Al9Co2 (monoclinic Al9Co2) by measurement -> unit cell a = 8.56 Å, b = 6.29 Å, c = 6.21 Å
Cs3VCl6(H2O)4 by measurement -> unit cell a = 8.35 Å, b = 17.67 Å, c = 6.04 Å
SrTb2Se4 (CaFe2O4 type) by measurement -> unit cell a = 12.5 Å, b = 14.97 Å, c = 4.17 Å
Li (Im-3m, bcc, imperfect sample, slightly larger than pure, 78 K) by measurement -> unit cell a = 3.49 Å